| formula | static permittivity, lab-measured |
|---|---|
| ZnO (unclamped (constant stress), 33 component, along c) | 11 |
| KNbO3 (orthorhombic, unclamped, along c, 298 K) | 55 |
| CdTe (cubic (-43m)) | 9.4 |
| Ba6Nb4ZrO18 (ceramic, microwave frequency) | 32.4 |
| Si (high-purity, at 1-15 GHz) | 11.65 |
| S (0.1-1 kHz, along a, 298 K) | 3.75 |
| Ba0.85Ca0.15Zr0.1Ti0.9O3 (film, tetragonal, at 1 kHz, maximum near zero bias field, epitaxial film on SrTiO3, clamped, along [111], 298 K) | 459 |
| Pb0.95Sr0.05Zr0.52Ti0.44Ni0.04O3 (ceramic) | 1000 |
| AgInSe2 (along c, 300 K) | 10.73 |
| TlBr0.4I0.6 (CsCl type) | 32.5 |
| Pb0.2Ca0.8Zr0.2Fe0.4Nb0.4O3 (ceramic, microwave frequency) | 55 |
| BaBi0.45(CoTi)1.2Fe9.15O19 (ceramic, M-type hexaferrite, 95% dense, sintered at 920 C, radio frequency, 298 K) | 21.41 |
| BeO (P63mc, wurtzite, constant strain, along c) | 7.66 |
| Al2O3 (ceramic, microwave frequency, small oxide sintering-aid addition) | 10.05 |
| BaTi0.95Ni0.05O3 (ceramic, microwave frequency, oxygen deficient) | 56 |
| SbBr3 (293 K) | 5.1 |